CuLa3GeS7 has a wider energy gap (2.57 eV) than GeFe2O4 (2.3 eV).